composition, source, unit cell
EuAl1.2TmSi2.8O1.2N5.8 (hexagonal), lab-measured, "a = 6.04 Å, c = 9.82 Å"